Q: What Néel temperature has been measured for Fe0.944O (wüstite, quenched, nonstoichiometric)?
A: 196 K.

Task: give the experimental result for Gd0.1Y0.9 (onset of spiral order).
Answer: Néel temperature 59 K

Q: What Néel temperature has been measured for LaFeO3 (film, epitaxially strained film on SrTiO3(001), from mean-field extrapolation of XMLD contrast to zero)?
A: 670 K.

Q: What Néel temperature has been measured for CePt5?
A: 1 K.

Q: What Néel temperature has been measured for SmFeO3 (orthorhombic distorted perovskite, canted antiferromagnet, printed as Curie temperature)?
A: 673 K.

Q: What Néel temperature has been measured for YMnO3 (hexagonal YMnO3 type)?
A: 80 K.

Task: give the experimental result for NaVSe2 (type II, approximate, first-order with structural distortion).
Answer: Néel temperature 50 K

Task: give the experimental result for ErMn6Ge6.
Answer: Néel temperature 475 K